Values from experiment

[measured] Cs11O3Rb (Rb/Cs ratio not determined analytically, 243 K): unit cell = a = 16.46 Å, b = 13.68 Å, c = 9.09 Å
[measured] KAlSiO4 (kalsilite): unit cell = a = 5.17 Å, c = 8.67 Å
[measured] Mn2SiSe4 (orthorhombic): unit cell = a = 13.31 Å
[measured] Sm3Co11B4 (P6/mmm, Ce3Co11B4 type, 298 K): unit cell = a = 5.09 Å
[measured] CaCO3 (vaterite, orthorhombic pseudohexagonal cell): unit cell = a = 4.13 Å, c = 8.48 Å
[measured] SrGa2Ge2O8 (powder, paracelsian type): unit cell = a = 8.59 Å, b = 9.64 Å, c = 9.22 Å
[measured] Ne (fcc): unit cell = a = 4.46 Å
[measured] Mg2TiO4 (Fd-3m, spinel): unit cell = a = 8.41 Å
[measured] Co0.25Fe2.75O4 (Fd-3m, spinel): unit cell = a = 8.38 Å
[measured] (SnS)1.17NbS2 (orthorhombic misfit layer, SnS sublattice of misfit compound): unit cell = a = 5.67 Å, b = 5.75 Å, c = 11.76 Å
[measured] Ir0.767W0.233 (β, hcp, Ir-rich limit of homogeneity range): unit cell = a = 2.74 Å
[measured] Rb1.57Mn0.95Sn2.05S6 (trigonal): unit cell = a = 3.68 Å, c = 25.93 Å
[measured] Fe0.75Rh0.25 (Fm-3m, fcc, quenched from 1000 C): unit cell = a = 3.67 Å
[measured] Fe (Im-3m, δ, bcc, 1712 K): unit cell = a = 2.93 Å
[measured] SiC: unit cell = a = 4.36 Å
[measured] Au0.5Pt0.5 (cF4): unit cell = a = 4 Å
[measured] Na2Se (Fm-3m, C1): unit cell = a = 6.8 Å
[measured] RbO2: unit cell = a = 6.01 Å, c = 7.04 Å
[measured] TaN (P6/mmm, ε, CoSn type (B35)): unit cell = a = 5.18 Å, c = 2.91 Å
[measured] CdS (F-43m, zincblende, precipitated from solution): unit cell = a = 5.82 Å
[measured] Zn4Si2O7(OH)2(H2O) (hemimorphite): unit cell = a = 8.38 Å, b = 10.7 Å, c = 5.11 Å
[measured] Ca6FeN5 (P63/mcm): unit cell = a = 6.24 Å, c = 12.33 Å
[measured] LaAsO4 (monazite type, P21/n): unit cell = a = 7.01 Å, b = 7.21 Å, c = 6.77 Å
[measured] Ba3Fe2ReO9 (P63/mmc, hexagonal BaTiO3 type): unit cell = a = 5.81 Å, c = 14.1 Å